Measured properties

compound & method & unit cell \\
\hline
Co21Re2B6 (Fm-3m, Cr23C6 type (tau)) & experiment & a = 10.494 Å \\